Measured properties

composition & method & optical gap [eV] \\
\hline
SnS (film, orthorhombic, chemical bath deposited, highest bath temperature) & experiment & 1.3 \\